Measured properties

CuN3 by measurement -> standard entropy 100.42 J/(mol K)
NH4ClO4 (orthorhombic, 298 K) by measurement -> standard entropy 184 J/(mol K)
KAlSi3O8 (high sanidine, 298.15 K) by measurement -> standard entropy 232.9 J/(mol K)
Na3PO4 (298 K) by measurement -> standard entropy 174 J/(mol K)
AlN (298 K) by measurement -> standard entropy 20.8 J/(mol K)
Ti (α, 298 K) by measurement -> standard entropy 30.65 J/(mol K)
Fe (298 K) by measurement -> standard entropy 27.17 J/(mol K)
GaAs (F-43m, zincblende, 298 K) by measurement -> standard entropy 63 J/(mol K)
PbO (red, 298 K) by measurement -> standard entropy 66 J/(mol K)
K (298 K) by measurement -> standard entropy 64.7 J/(mol K)
LiNO2 by measurement -> standard entropy 84 J/(mol K)
Pr (298 K) by measurement -> standard entropy 74.16 J/(mol K)
Sb by measurement -> standard entropy 45.22 J/(mol K)
Ta (Im-3m, bcc, 298 K) by measurement -> standard entropy 41 J/(mol K)
MgCO3 (magnesite, 298 K) by measurement -> standard entropy 65.21 J/(mol K)
BaCrO4 (298 K) by measurement -> standard entropy 159 J/(mol K)
BeF2 (α, 298 K) by measurement -> standard entropy 53.35 J/(mol K)
VC0.88 (298 K) by measurement -> standard entropy 26 J/(mol K)
Cd3(SO4)3(H2O)8 (298 K) by measurement -> standard entropy 727 J/(mol K)
ZnO (P63mc, wurtzite) by measurement -> standard entropy 43.9 J/(mol K)
UO3 (orthorhombic, 298 K) by measurement -> standard entropy 96.11 J/(mol K)
As (R-3m, As type, 298 K) by measurement -> standard entropy 35 J/(mol K)
NiTi2 (298 K) by measurement -> standard entropy 83.6 J/(mol K)
ZrB2 (hexagonal, 298 K) by measurement -> standard entropy 35.9 J/(mol K)
Ti (hcp, 298 K) by measurement -> standard entropy 30.6 J/(mol K)
Mo (bcc, 298 K) by measurement -> standard entropy 28.6 J/(mol K)
MoBr3 (298 K) by measurement -> standard entropy 175 J/(mol K)
Mg2V2O7 by measurement -> standard entropy 200.41 J/(mol K)
Co (marked uncertain, 298 K) by measurement -> standard entropy 30 J/(mol K)
Li2MoO4 (hexagonal) by measurement -> standard entropy 115 J/(mol K)
Zn3P2 (298 K) by measurement -> standard entropy 150.7 J/(mol K)
TaSi2 (hexagonal, 298 K) by measurement -> standard entropy 75.3 J/(mol K)